Experimental results

formula & method & unit cell \\
\hline
Pb10Si3Cr3O24F2 (P63/m, powder, apatite) & experiment & c = 7.45 Å \\
CoK4(P3O9)2(H2O)7 & experiment & a = 22.98 Å, b = 11.87 Å, c = 8.75 Å \\
Pu(SO4)2(H2O)4 (β) & experiment & a = 14.54 Å, b = 10.98 Å, c = 5.67 Å \\
Re (close-packed hexagonal) & experiment & a = 2.76 Å, c = 4.46 Å \\
RbLaNb2O7 (powder, Dion-Jacobson tetragonal) & experiment & a = 3.9 Å, c = 11.03 Å \\
YbMo2Al4 (I4/mmm, YbMo2Al4 type) & experiment & a = 6.72 Å, c = 5.31 Å \\
Pu2IrGa8 (P4/mmm, Ho2CoGa8 type) & experiment & a = 4.32 Å, c = 11.1 Å \\
VTe2 (octahedral) & experiment & a = 3.6 Å, c = 6.45 Å \\